Laboratory data

According to lab measurements, Gd0.99S1.05 has a unit cell of a = 5.56 Å.

In the laboratory, Na2S (cubic, high-temperature form, approximate, obtained at high temperature) shows a unit cell of a = 11.29 Å.

According to lab measurements, V6GaSb (cubic) has a unit cell of a = 4.89 Å.

In the laboratory, CaSiO3 (wollastonite-5T) shows a unit cell of a = 38.6 Å, b = 7.3 Å, c = 7.06 Å.

According to lab measurements, C (diamond, cF8, 298 K) has a unit cell of a = 3.57 Å.

In the laboratory, CaCe(CO3)2F (synchysite-(Ce), monoclinic) shows a unit cell of a = 12.33 Å, b = 7.11 Å, c = 18.74 Å.

In the laboratory, Na2Nb2O5F2 (monoclinic) shows a unit cell of a = 12.91 Å, b = 7.45 Å, c = 18.24 Å.

According to lab measurements, CaAl3(PO4)(SO4)(OH)6 (R-3m, woodhouseite) has a unit cell of a = 6.98 Å, c = 16.23 Å.

In the laboratory, Th0.026U0.974Be13 shows a unit cell of a = 10.26 Å.

According to lab measurements, Xe (fcc) has a unit cell of a = 6.13 Å.

In the laboratory, EuFCl (P4/nmm, PbFCl type) shows a unit cell of a = 4.1 Å.

According to lab measurements, Mo3Si (Pm-3n, A15) has a unit cell of a = 4.89 Å.

According to lab measurements, Yb5Sn3S12 (orthorhombic) has a unit cell of a = 3.9 Å, b = 11.46 Å, c = 20.18 Å.

In the laboratory, La1.5Ba1.5Cu3O7.33 (P4/mmm, ceramic, tetragonal, 298 K) shows a unit cell of a = 3.9 Å, c = 11.69 Å.

In the laboratory, VO(HPO4)(H2O)4 shows a unit cell of a = 6.38 Å, b = 8.92 Å, c = 13.46 Å.

According to lab measurements, Cu2Se (monoclinic) has a unit cell of a = 14.09 Å, b = 20.48 Å, c = 4.14 Å.

In the laboratory, Y(Ru0.4Rh0.6)4B4 (I41/acd, 293 K) shows a unit cell of a = 7.47 Å, c = 14.9 Å.

In the laboratory, FeSO4(H2O)4 (rozenite) shows a unit cell of b = 13.65 Å, c = 7.98 Å.

According to lab measurements, Ca0.2Fe0.8SiO3 (clinopyroxene) has a unit cell of a = 9.76 Å, b = 9.06 Å, c = 5.23 Å.

According to lab measurements, AgMg (cubic) has a unit cell of a = 3.29 Å.

According to lab measurements, Sr(Ni0.33Nb0.67)O3 (hexagonal ordered perovskite) has a unit cell of a = 5.64 Å, c = 6.9 Å.

In the laboratory, CdO shows a unit cell of a = 4.69 Å.

In the laboratory, SiO2 (α-cristobalite) shows a unit cell of a = 4.97 Å, c = 6.92 Å.

According to lab measurements, WAl4 (ε, monoclinic) has a unit cell of a = 5.27 Å, b = 17.77 Å, c = 5.22 Å.

In the laboratory, LiBi(MoO4)2 (I41/a, H0_4 type) shows a unit cell of a = 5.24 Å, c = 11.52 Å.

In the laboratory, Pu6Fe (I4/mcm, U6Mn type) shows a unit cell of a = 10.4 Å, c = 5.35 Å.

According to lab measurements, TmTe has a unit cell of a = 6.35 Å.

According to lab measurements, NaLaTi2O6 (perovskite, orthorhombic, Pnma setting) has a unit cell of a = 5.48 Å, b = 7.78 Å, c = 5.48 Å.

In the laboratory, GaPO4 (trigonal (quartz form), 293 K) shows a unit cell of a = 4.9 Å.

According to lab measurements, UO2CrO4(H2O)5.5 has a unit cell of a = 11.18 Å, b = 7.12 Å, c = 26.49 Å.

In the laboratory, KNa22(SO4)9(CO3)2Cl (P63/m, hanksite) shows a unit cell of a = 10.46 Å, c = 21.19 Å.

In the laboratory, Nb3Au0.7Pt0.3 (Pm-3n, A15) shows a unit cell of a = 5.2 Å.